{"formula": "As2Se3 (298 K)", "source": "experimental", "standard entropy [J/(mol K)]": 194.6}
{"formula": "Al(OH)3 (gibbsite, 298.15 K)", "source": "experimental", "standard entropy [J/(mol K)]": 68.44}
{"formula": "Rb (Im-3m, bcc, uncertain, 298 K)", "source": "experimental", "standard entropy [J/(mol K)]": 76.2}
{"formula": "Al (298 K)", "source": "experimental", "standard entropy [J/(mol K)]": 28.31}
{"formula": "Ca (II, 298 K)", "source": "experimental", "standard entropy [J/(mol K)]": 41.6}
{"formula": "As2S3 (orpiment, 298 K)", "source": "experimental", "standard entropy [J/(mol K)]": 163.6}
{"formula": "Fe2SiO4 (Pnma, fayalite, 298 K)", "source": "experimental", "standard entropy [J/(mol K)]": 151}
{"formula": "TlCl3 (298 K)", "source": "experimental", "standard entropy [J/(mol K)]": 152.3}